{"formula": "MgCl2(H2O)6 (MgCl2·6H2O type, monoclinic)", "source": "measured", "monoclinic angle β [°]": 93.758}
{"formula": "PbBe2(PO4)2 (hurlbutite type)", "source": "measured", "monoclinic angle β [°]": 90.12}
{"formula": "Fe7S8 (monoclinic pyrrhotite)", "source": "measured", "monoclinic angle β [°]": 118}
{"formula": "Cs3AlAs2", "source": "measured", "monoclinic angle β [°]": 99.68}
{"formula": "ZnAl2(SO4)4(H2O)22 (dietrichite)", "source": "measured", "monoclinic angle β [°]": 100.6}
{"formula": "(NH4)2Ni(SO4)2(H2O)6 (H4_4 ((NH4)2Mg(SO4)2(H2O)6 type))", "source": "measured", "monoclinic angle β [°]": 107.1}
{"formula": "Ba2SnS4 (α, modified β-K2SO4 type)", "source": "measured", "monoclinic angle β [°]": 112.97}
{"formula": "InVSe2O8", "source": "measured", "monoclinic angle β [°]": 97.77}
{"formula": "K0.3MoO3 (blue bronze)", "source": "measured", "monoclinic angle β [°]": 117.66}
{"formula": "Cu5(VO4)2O2 (stoiberite)", "source": "measured", "monoclinic angle β [°]": 102.29}
{"formula": "Gd2SiO5", "source": "measured", "monoclinic angle β [°]": 107.14}
{"formula": "BaV2(P2O7)2 (α)", "source": "measured", "monoclinic angle β [°]": 103.07}
{"formula": "K2Cr2O7 (β)", "source": "measured", "monoclinic angle β [°]": 91.68}
{"formula": "Eu2SiO5 (RE2[SiO4]O structure type A)", "source": "measured", "monoclinic angle β [°]": 107.53}
{"formula": "LiAlSi4O10 (petalite, monoclinic)", "source": "measured", "monoclinic angle β [°]": 105.9}
{"formula": "V6O13 (monoclinic, 298 K)", "source": "measured", "monoclinic angle β [°]": 100.88}
{"formula": "K0.66Sn4.82Bi11.18Se22", "source": "measured", "monoclinic angle β [°]": 99.249}
{"formula": "Cu8.1Fe0.3Bi11.5S22 (hodrushite)", "source": "measured", "monoclinic angle β [°]": 92.9}
{"formula": "Ce3Pd23.75B6", "source": "measured", "monoclinic angle β [°]": 102.13}
{"formula": "Tb2O3 (B-type (monoclinic))", "source": "measured", "monoclinic angle β [°]": 100.2}
{"formula": "Ba2Si3O8 (monoclinic)", "source": "measured", "monoclinic angle β [°]": 93.564}
{"formula": "K0.3MoO3", "source": "measured", "monoclinic angle β [°]": 94.9}
{"formula": "FeSO3(H2O)3", "source": "measured", "monoclinic angle β [°]": 96}
{"formula": "KErP4O12 (α)", "source": "measured", "monoclinic angle β [°]": 91.43}
{"formula": "O2 (α, below 23.7 K)", "source": "measured", "monoclinic angle β [°]": 132}
{"formula": "AsS (realgar)", "source": "measured", "monoclinic angle β [°]": 113.75}
{"formula": "Gd(IO3)3 (297 K)", "source": "measured", "monoclinic angle β [°]": 99.717}
{"formula": "Na0.38K0.12Ca1.8Mg5.2Al0.23Si7.8O22(OH)1.3F0.7 (tremolite)", "source": "measured", "monoclinic angle β [°]": 104.79}
{"formula": "MgAl2(SO4)4(H2O)22 (pickeringite, approximate)", "source": "measured", "monoclinic angle β [°]": 95}
{"formula": "HgKSbS3", "source": "measured", "monoclinic angle β [°]": 105.78}
{"formula": "KAl0.945B0.055Si3O8 (sanidine, bulk synthesis composition)", "source": "measured", "monoclinic angle β [°]": 116}
{"formula": "Ba6Ga2SnSe11 (monoclinic)", "source": "measured", "monoclinic angle β [°]": 103.29}